Experiments find that Mg1.6Ni0.4SiO4 (olivine, Ni-Mg interdiffusion, for Ni, along c, 1623 K) has a diffusion coefficient of 1.2e-11 cm²/s.